- Bi12GeO20 (cubic): static permittivity (experimental) 40
- ZnSe (F-43m, zincblende, low frequency): static permittivity (experimental) 8.33
- LiNbO3 (film, ion-beam sputtered polycrystalline film on Si): static permittivity (experimental) 29
- InAs (F-43m): static permittivity (experimental) 14.9
- ZnAl1.9(Zn0.5Ti0.5)0.1O4 (ceramic, spinel, at microwave frequency): static permittivity (experimental) 9.1
- BaTiO3 (ceramic, tetragonal, 298 K): static permittivity (experimental) 1800
- InAs (ZnS structure, 4 K): static permittivity (experimental) 15.1
- LiNbO3 (trigonal, constant stress (free), along c): static permittivity (experimental) 30